compound	quadrupole splitting (experimental) [mm/s]
Fe3(P2O7)2 (powder, Fe3+ site, for Fe, 295 K)	0.67
Fe2O3 (powder, hematite, magnetically split sextet, airborne particles, for Fe)	0.21
Fe(PO2Cl2)3 (for Fe, 178 K)	0.18
SrFe12O19 (12k site, field at 30° to EFG axis, for Fe, 300 K)	0.7